How wide is the band gap in Cs2BiAgBr6? It's approximately 2.19 eV. How wide is the band gap in AgAlTe2? It's 2.27 eV.